| compound | magnetic order, measured |
|---|---|
| CeS (Fm-3m, rock-salt, type II) | antiferromagnetic |
| ErNiC2 (Amm2, CeNiC2 type) | antiferromagnetic |
| Ba0.4Nd0.6CoO3 (polycrystal, tetragonal) | ferromagnetic |
| Dy3Ga5O12 (Ia-3d, garnet) | antiferromagnetic |
| TaFe2 | antiferromagnetic |
| Cu0.5Pd0.5F2 (P42/mnm, rutile) | antiferromagnetic |
| Yb3Pd4 | antiferromagnetic |
| Mn0.9Li0.1Se | antiferromagnetic |
| Gd1Yb2Ga0.5Fe4.5O12 (Ia-3d, garnet) | ferrimagnetic |
| PrVO3 (orthorhombic, canted) | antiferromagnetic |
| UAs2 (P4/nmm, ZrSiS type) | antiferromagnetic |
| CoO (fcc Co sublattice) | antiferromagnetic |
| Cd0.2Co0.85Ti0.05Fe1.9O4 (Fd-3m, spinel) | ferrimagnetic |
| UAs2 (tetragonal) | antiferromagnetic |
| DyZn (Pm-3m, CsCl type) | ferromagnetic |
| Fe3S4 (greigite, cubic) | ferrimagnetic |